Experimental results

Measurements on Sc2W3O12 (intrinsic (lattice) value, mean over axes) yield a linear thermal expansion coefficient of -2.2 10⁻⁶/K.

Measurements on Zr0.9Sc0.1O1.95 (ceramic, 298 to 1273 K) yield a linear thermal expansion coefficient of 12 10⁻⁶/K.

Measurements on Pb (at standard temperature) yield a linear thermal expansion coefficient of 27.26 10⁻⁶/K.

Measurements on Mg2SiO4 (Pnma, forsterite, along y axis, 298 to 873 K) yield a linear thermal expansion coefficient of 12 10⁻⁶/K.

By experiment, one obtains for Mg2Al4Si5O18 (ceramic, cordierite, bulk density 2.3 g/cm3, 0-1% water absorption, 298 to 673 K) a linear thermal expansion coefficient of 2.4 10⁻⁶/K.

By experiment, one obtains for MgSiO3 (clinoenstatite, 293 to 873 K) a linear thermal expansion coefficient of 8.9 10⁻⁶/K.

By experiment, one obtains for Ca0.5Sr0.5Zr4P6O24 (298 to 773 K) a linear thermal expansion coefficient of 1.4 10⁻⁶/K.

By experiment, one obtains for Cr (electrodeposit, on reheating, 293 to 1323 K) a linear thermal expansion coefficient of 11 10⁻⁶/K.

Measurements on Co (hexagonal, 298 K) yield a linear thermal expansion coefficient of 12.5 10⁻⁶/K.

By experiment, one obtains for Al2O3 (ceramic, 99.9% pure, sintered, 298 to 1273 K) a linear thermal expansion coefficient of 8 10⁻⁶/K.

By experiment, one obtains for BeO (ceramic) a linear thermal expansion coefficient of 7 10⁻⁶/K.

By experiment, one obtains for Ba0.5Sr0.5NdCo1.75Mn0.25O6 (double perovskite, oxygen-deficient (O6-delta), wide-range average, may include chemical expansion, 298 to 1173 K) a linear thermal expansion coefficient of 16.4 10⁻⁶/K.

Measurements on Ga2O3 (β, along [100], 1200 K) yield a linear thermal expansion coefficient of 2.78 10⁻⁶/K.

Measurements on Mg (close-packed hexagonal, 293 to 473 K) yield a linear thermal expansion coefficient of 27.1 10⁻⁶/K.

Measurements on Bi0.84Sb0.16 (well-annealed alloy, 10 wt% Sb, provisional, 500 K) yield a linear thermal expansion coefficient of 11.9 10⁻⁶/K.

By experiment, one obtains for Zn (mean over directions, 273 to 373 K) a linear thermal expansion coefficient of 31.2 10⁻⁶/K.

Measurements on Si3N4 (amorphous, film) yield a linear thermal expansion coefficient of 3.85 10⁻⁶/K.

By experiment, one obtains for SiO2 (cristobalite, approximate value, 298 K) a linear thermal expansion coefficient of 17 10⁻⁶/K.

Measurements on W (bcc, annealed, 273 to 773 K) yield a linear thermal expansion coefficient of 4.45 10⁻⁶/K.

Measurements on KY(WO4)2 (C2/c, along g) yield a linear thermal expansion coefficient of 16 10⁻⁶/K.

Measurements on SiC (ceramic, alpha, hot-pressed, 298 K) yield a linear thermal expansion coefficient of 2.4 10⁻⁶/K.

Measurements on GaPO4 (F-43m, high cristobalite, cubic, above transition at 605 C) yield a linear thermal expansion coefficient of 7.17 10⁻⁶/K.

Measurements on Cu (100 K) yield a linear thermal expansion coefficient of 10.5 10⁻⁶/K.

By experiment, one obtains for Cu (polycrystal, hard drawn) a linear thermal expansion coefficient of 16.7 10⁻⁶/K.